Table 1. Bandgap of some solids
Material	E_g (eV)
molybdenum diboride (MoB₂)	0
Cs₃BAs₂	1.8